Reported measurements

Researchers measured Ti2O3 (R-3c, corundum, 296 K) and found that its unit cell is a = 5.157 Å, c = 13.61 Å. Researchers measured KCNO (tetragonal) and found that its unit cell is a = 6.082 Å, c = 7.044 Å. When NaCN (Fm-3m, rock salt) is measured, the unit cell is a = 5.84 Å. When CuFe2O4 (distorted spinel) is measured, the unit cell is a = 8.22 Å, c = 8.71 Å. Researchers measured NH4Cl0.77Br0.23 (solid) and found that its unit cell is a = 3.907 Å. When LiMoP2O7 (powder) is measured, the unit cell is a = 4.899 Å, b = 8.391 Å, c = 7.031 Å. When KFeBP2O8(OH) (monoclinic) is measured, the unit cell is a = 9.372 Å, b = 8.146 Å, c = 9.587 Å. Researchers measured Tb0.95Bi0.05MnO3 (orthorhombic perovskite, 298 K) and found that its unit cell is a = 5.321 Å, b = 5.858 Å, c = 7.429 Å. Researchers measured CaAl2Si3O10(H2O)3 (scolecite, monoclinic) and found that its unit cell is a = 9.848 Å, c = 6.522 Å. Researchers measured Ga6SnTe10 (rhombohedral) and found that its unit cell is a = 14.412 Å. When Ba3BiIr2O9 (P63/mmc, 6H perovskite, 700 K) is measured, the unit cell is a = 5.997 Å, c = 15.149 Å. Researchers measured Sr4Co3O9 (P321, Sr4Ni3O9 type) and found that its unit cell is a = 9.507 Å, c = 7.918 Å.